Laboratory data

Q: What surface energy has been measured for CaCO3 (fracture surface energy, in liquid nitrogen, 77 K)?
A: 0.3 J/m².